ThGa2 is a metal (E_g = 0 eV).

Ir5Th is a metallic conductor, and has no band gap.

The band gap of ThAl3 is 0 eV, as it is metallic.

ThC has no band gap: it is a metal.